Laboratory data

composition, source, Schottky barrier for electrons [eV]
"Al0.09Ga0.91N (film, Ni/Au contact, as-deposited, apparent zero-bias barrier, non-ideal diode, with Ni)", experimental, 0.83
"SiC (4H, approximate, effective barrier height, with Ti)", experimental, 1
"Si (n-type, without heavily doped surface layer, with Au)", experimental, 0.8
"GaAs (annealed 500 C 30 min, degraded interface, ideality factor 1.28, with PtSi0.65)", experimental, 0.67
"GaAs (effective barrier, no AlAs interlayer, with CoAl)", experimental, 0.76
"GaP ((-1-1-1) face, n-type, substrate at 120 C during evaporation, with Au)", experimental, 1.3
"Si (n-type, 4e14 per cm3 doping, with PtSi)", experimental, 0.85
"GaAs ((100) face, n-type, chemically etched surface, with W, 300 K)", experimental, 0.69
"Si (n-type, highest reported value, with IrSi)", experimental, 0.93
"GaAs ((110) face, n-type, CE surface, with Au, 300 K)", experimental, 0.98
"GaAs ((111) face, n-type, chemically etched surface, with Cu, 300 K)", experimental, 0.8
"SiC (P63mc, 6H, n-type, with NiSi2, 300 K)", experimental, 0.4
"Si (n-type, approximate, with Pd, 300 K)", experimental, 0.77
"SiC (P63mc, film, 2e+15 carriers per cm³, 6H, n-type (N-doped), Si face, carriers = Nd-Na, with Au)", experimental, 1.5
"Si (n-type Si, with MoSi2)", experimental, 0.55
"Si (n-type, evaporated or deposited metal film contact, with Ag)", experimental, 0.67
"GaAs (n-type, with Ti, 300 K)", experimental, 0.82
"Si (n-type, with Co)", experimental, 0.7
"GaN (approximate, with Ni)", experimental, 0.8
"SiC (F-43m, 3C, n-type, as-deposited contact, with Tb)", experimental, 0.35
"Al0.21Ga0.79N (n-type, with WSi)", experimental, 0.58
"Si (with Al, 300 K)", experimental, 0.72
AgInSe2 (with Ni), experimental, 0.6
"SiC (P63mc, 6H, before sintering, with Pt)", experimental, 1.1